Reported measurements

- YBa2Cu3O7 (film, c-axis film on LaAlO3 or SrTiO3): superconducting temperature (measured) 90 K
- PrTi2Al20 (Fd-3m, CeCr2Al20 type, approximate, inside ferroquadrupolar ordered state): superconducting temperature (measured) 0.2 K
- YBa2Cu3O6.30 (quenched, then annealed at 380 C): superconducting temperature (measured) 20 K
- NbN (Fm-3m, sodium chloride): superconducting temperature (measured) 15.5 K